Measured properties

Task: give the experimental result for TiO2 (P42/mnm, rutile, along c).
Answer: refractive index 2.8

Task: give the experimental result for PbMoO4 (at 589 nm, wulfenite, least principal value).
Answer: refractive index 2.3

Q: What refractive index has been measured for MgSiO3 (at 589 nm, greatest principal value, 298 K)?
A: 1.7.

Q: What refractive index has been measured for Ca5(PO4)3Cl (at 589 nm, apatite, mean of alpha, beta and gamma)?
A: 1.7.

Q: What refractive index has been measured for BaZnF4 (at 1060 nm, least principal value)?
A: 1.5.

Task: give the experimental result for (PNF2)4 (P21/c, monoclinic, middle principal value).
Answer: refractive index 1.4

Q: What refractive index has been measured for NH4Tb(SO4)2(H2O)4 (n_y of biaxial crystal)?
A: 1.6.

Q: What refractive index has been measured for MgF2 (at 589 nm, sellaite, greatest principal value)?
A: 1.4.

Q: What refractive index has been measured for MgAl2O4 (Fd-3m, spinel, iron-free members)?
A: 1.7.

Task: give the experimental result for H2Be2Ca3(PO4)4(H2O)4 (at 589 nm, least principal value).
Answer: refractive index 1.6

Q: What refractive index has been measured for NaHSO4 (at 589 nm, greatest principal value)?
A: 1.5.

Q: What refractive index has been measured for Ge (at 826.6 nm)?
A: 4.7.

Q: What refractive index has been measured for Tl2Cu(SO4)2(H2O)6 (at 589 nm, middle principal value)?
A: 1.6.

Task: give the experimental result for Pt(NH2OH)2Cl2 (isomer with NH2OH trans to Cl, least principal value).
Answer: refractive index 1.8

Task: give the experimental result for SrSO4 (at 656 nm, celestine, middle principal value, 293 K).
Answer: refractive index 1.6

Task: give the experimental result for Al2(PO4)(OH)3(H2O) (at 589 nm, senegalite, least principal value).
Answer: refractive index 1.6